Experimental results

composition, source, melting point [K]
La2Te3, measured, 1760
SnI4 (cubic), measured, 417.7
Na2S (cubic), measured, 1453
TaBr5, measured, 538.15
WCl5, measured, 513
BeO, measured, 2844
OsO4, measured, 314.15
FNO2 (solid), measured, 107.15
Sm (bcc), measured, 1368
Cs3NiCl5, measured, 820
Ni (approximate), measured, 1728
Pt (approximate), measured, 2043
TiCl4 (monoclinic), measured, 249.05
"Cd0.55Mn0.45Te (F-43m, zincblende)", measured, 1343
Ni (commercial grade A), measured, 1714
Ge1.0064Te, measured, 997
"IBr (Cmc21, partly dissociates on melting)", measured, 314
Lu (hcp), measured, 1948
Ce2S3, measured, 2160
"CaMgSi2O6 (diopside, liquidus temperature)", measured, 1665
Zr (cubic), measured, 2128
Rn (fcc), measured, 202
Ir (fcc), measured, 2750
ZrBe13, measured, 2200
Ti (β (bcc)), measured, 1934
LaSe, measured, 2250
PbNa2P2O7, measured, 1089
Mn3C (β), measured, 1480
"AlCl3 (CrCl3 type, above the normal sublimation point)", measured, 465.6
"Cs (Im-3m, bcc)", measured, 302
"Ne (solid, triple point, ITS-90 fixed point)", measured, 24.556
Cu2O (cubic), measured, 1513